Measured properties

Experiments find that Cu (film, at 450 nm, thin film deposited in vacuum) has an extinction coefficient of 2.2.

Experiments find that Pt (at 589 nm) has an extinction coefficient of 3.78.

Experiments find that Ni (at 635.8 nm) has an extinction coefficient of 3.74.

Experiment gives Au (at 633 nm) an extinction coefficient of 3.21.

Experiment gives AlF3 (amorphous, film, at 193 nm) an extinction coefficient of 0.001.

Experiment gives C (film, at 550 nm, indicative) an extinction coefficient of 0.443.

Experiments find that Si (film, at 800 nm, evaporated) has an extinction coefficient of 0.21.

Experiment gives Na (at 633 nm) an extinction coefficient of 2.62.

Experiments find that InAs (at 1680 nm) has an extinction coefficient of 0.2.

Experiments find that SiO2 (amorphous, at 101 nm) has an extinction coefficient of 0.824.

Experiments find that Au (at 700 nm, fcc) has an extinction coefficient of 3.842.

Experiments find that Ti (at 632.8 nm, 298 K) has an extinction coefficient of 3.7651.